Laboratory data

| compound | saturation magnetisation [T], measured |
|---|---|
| Mg0.668Mn0.332Fe2O4 | 0.3 |
| MnFe2O4 (0 K) | 0.63 |